Eg(NaEr(MoO4)2) = 3.69 eV. Ti0.625Mo0.375 is a metallic conductor, and has no energy gap.